Laboratory data

- Ba(IO3)2(H2O): unit cell (lab-measured) a = 9.048 Å, b = 7.987 Å, c = 9.911 Å
- Nb0.8Zr0.2 (β, arc-melted, quenched from above 1600 C): unit cell (lab-measured) a = 3.359 Å
- CaAl(PO4)(OH)2(H2O) (foggite, orthorhombic): unit cell (lab-measured) a = 9.264 Å
- CuAsS (lautite): unit cell (lab-measured) a = 11.35 Å, b = 5.456 Å, c = 3.749 Å
- K2Nd2Ti3O10 (I4/mmm, Ruddlesden-Popper type): unit cell (lab-measured) a = 3.859 Å, c = 29.656 Å
- AuZr3 (Pm-3n, A15): unit cell (lab-measured) a = 5.482 Å
- SrTiO3 (pure crystal): unit cell (lab-measured) a = 3.906 Å
- C (P63/mmc, A9 (graphite)): unit cell (lab-measured) a = 2.464 Å, c = 6.711 Å
- YBa2Cu3O7 (orthorhombic): unit cell (lab-measured) a = 3.82 Å, b = 3.88 Å, c = 11.65 Å
- Ca3CoRhO6 (R-3c, powder, 298 K): unit cell (lab-measured) a = 9.202 Å, c = 10.73 Å
- Ac (fcc, 298 K): unit cell (lab-measured) a = 5.311 Å
- NdAu2In (Pm-3m, CsCl type): unit cell (lab-measured) a = 3.516 Å
- HgPtF6 (R-3, powder, LiSbF6 type): unit cell (lab-measured) a = 5.13 Å, c = 14.81 Å
- HgBi2S4 (grumiplucite): unit cell (lab-measured) a = 14.17 Å
- Sr10(VO4)6F2 (P63/m, apatite): unit cell (lab-measured) c = 7.43 Å
- KAl3Si3O10(OH)2 (muscovite): unit cell (lab-measured) a = 5.203 Å, b = 8.995 Å, c = 20.03 Å
- Cu3DyS3 (P-3, trigonal): unit cell (lab-measured) a = 3.88 Å, c = 6.366 Å
- Fe4SiO5(OH)4 (cronstedtite): unit cell (lab-measured) a = 5.486 Å, c = 7.095 Å
- Al6N4O3 (12H): unit cell (lab-measured) a = 3.041 Å
- I (orthorhombic): unit cell (lab-measured) a = 4.79 Å, b = 7.25 Å, c = 9.81 Å
- Hg4GeS6 (low-temperature monoclinic): unit cell (lab-measured) c = 12.347 Å
- K (bcc): unit cell (lab-measured) a = 5.31 Å
- C8OsF6 (first-stage graphite intercalation compound, hexagonal): unit cell (lab-measured) a = 4.92 Å, c = 8.1 Å
- Li5SiP3 (cubic, disordered fluorite-related): unit cell (lab-measured) a = 5.854 Å
- Er2(SO4)3(H2O)8 (monoclinic): unit cell (lab-measured) a = 13.45 Å, b = 6.673 Å, c = 18.2 Å
- U (β (tetragonal), high-temperature phase at room temperature, 298 K): unit cell (lab-measured) a = 10.59 Å, c = 5.634 Å
- Ba2NiF6 (tetragonal): unit cell (lab-measured) a = 4.054 Å, c = 16.341 Å
- SrMgSi2: unit cell (lab-measured) a = 14.374 Å, b = 4.451 Å, c = 11.398 Å
- CdS: unit cell (lab-measured) a = 4.14 Å, c = 6.71 Å
- Ag5Cd8 (I-43m, gamma-brass type (D8_2)): unit cell (lab-measured) a = 9.983 Å
- Nb3Cr1.5Al1.5C (Fd-3m, eta (filled Ti2Ni type)): unit cell (lab-measured) a = 11.69 Å
- Tm2O3 (cubic): unit cell (lab-measured) a = 10.46 Å